Measured properties

When V (solid at melting point, 2185 K) is measured, the thermal conductivity is 51 W/(m K).

When U3Si2 (average over the temperature range, 473 to 1273 K) is measured, the thermal conductivity is 15 W/(m K).

When Ge (n-type doped bare substrate, 280 K) is measured, the thermal conductivity is 64.8 W/(m K).

When TiN (film, 298 K) is measured, the thermal conductivity is 21 W/(m K).

Researchers measured Bi4Ti3O12 (573 K) and found that its thermal conductivity is 0.9 W/(m K).

Researchers measured Cu (commercial high-conductivity copper) and found that its thermal conductivity is 385 W/(m K).

Researchers measured PbO (ceramic, bulk density 7.98 g/cm3, 422 K) and found that its thermal conductivity is 1.7 W/(m K).

When Cu (1000 K) is measured, the thermal conductivity is 352 W/(m K).